Values from experiment

## CsI (metallization)
Experimental results
transition pressure: 110 GPa

## NaN3
Experimental results
transition pressure: 19 GPa

## CaCO3 (calcite I, to calcite II)
Experimental results
transition pressure: 1.44 GPa

## Si (I41/amd, beta-tin, to orthorhombic Imma structure, 298 K)
Experimental results
transition pressure: 13.2 GPa

## GaP (semiconductor to metallic phase, 298 K)
Experimental results
transition pressure: 23 GPa

## NdVO4 (I41/amd, zircon, to monazite, approximate, irreversible, on compression, 298 K)
Experimental results
transition pressure: 5 GPa

## HgSe (cinnabar, to NaCl structure, tentatively indexed)
Experimental results
transition pressure: 15.5 GPa

## CsPbI3 (orthorhombic, to monoclinic, 298 K)
Experimental results
transition pressure: 3.9 GPa

## EuO (Fm-3m, B1, to B2 structure, 298 K)
Experimental results
transition pressure: 40 GPa

## Ba8Si46 (Pm-3n, type I clathrate, to isostructural volume-collapsed phase)
Experimental results
transition pressure: 13 GPa

## HoGa2 (P6/mmm, AlB2 type, to hP3-UHg2 type, 298 K)
Experimental results
transition pressure: 4 GPa

## PuO2 (Fm-3m, fluorite, to PbCl2 structure)
Experimental results
transition pressure: 39 GPa

## Tl (298 K)
Experimental results
transition pressure: 3.9227 GPa

## Se (monoclinic, to metallic state)
Experimental results
transition pressure: 12 GPa

## CaCO3 (calcite, to aragonite, equilibrium phase boundary, 302.1 K)
Experimental results
transition pressure: 0.3903 GPa

## GaSb (F-43m, zincblende, to site-disordered Imma, on pressure increase, 298 K)
Experimental results
transition pressure: 7.6 GPa